Measured properties

CoO (initial heat, fast chemisorption, for CO2) by measurement -> heat of adsorption 23 kcal/mol
C (powder, graphite, graphitized carbon black (Sterling MT), for trans-2-hexene C6H12) by measurement -> heat of adsorption 10 kcal/mol